Values from experiment

- SO3 (β): melting point (lab-measured) 32.6 °C
- MgI2(H2O)8: melting point (lab-measured) 41 °C